Na0.47Ca0.53Al1.53Si2.47O8 (plagioclase, displacement along [0-11], along [011]) by measurement -> transverse speed of sound 4.76 km/s
Al2O3 (polycrystal, 298 K) by measurement -> transverse speed of sound 6.373 km/s
CaAl2Si2O8 (polycrystal, plagioclase) by measurement -> transverse speed of sound 3.85 km/s
InP by measurement -> transverse speed of sound 3.08 km/s
Fe (isotropic medium value, 298 K) by measurement -> transverse speed of sound 3.29 km/s
LiIO3 (α, hexagonal, propagation along X, displacement along Z, piezoelectrically stiffened, along a) by measurement -> transverse speed of sound 2.5 km/s
KAlSi3O8 (orthoclase, slowest shear wave, along [001]) by measurement -> transverse speed of sound 2.33 km/s
Mn2GeO4 (polycrystal, complex structure, not olivine, bulk density 5.03 g/cm3) by measurement -> transverse speed of sound 3.68 km/s